{"formula": "Ba4Sm8.33LiTi18O54 (ceramic, at 4.5 GHz)", "source": "experimental", "static permittivity": 85.4}
{"formula": "CaMg(CO3)2 (R-3, dolomite, in the basal plane, 298 K)", "source": "experimental", "static permittivity": 8}
{"formula": "HgTe (F-43m, zincblende, 300 K)", "source": "experimental", "static permittivity": 21}
{"formula": "As2S3 (along a, 298 K)", "source": "experimental", "static permittivity": 14.3}
{"formula": "Ta2O5 (film, capacitor dielectric)", "source": "experimental", "static permittivity": 26}
{"formula": "K2S6O6 (at 1.8 MHz, 293 K)", "source": "experimental", "static permittivity": 7.8}
{"formula": "ZrO2 (film, inkjet-printed sol-gel film, at 20 Hz, approximate)", "source": "experimental", "static permittivity": 23}
{"formula": "PbMg0.29Nb0.58Ti0.13O3 (ceramic, relaxor, 298 K)", "source": "experimental", "static permittivity": 8000}